| compound | bond length [Å], experimental |
|---|---|
| CuMnO2 (crednerite, shortest of several Mn-O distances, for Mn-O) | 1.92 |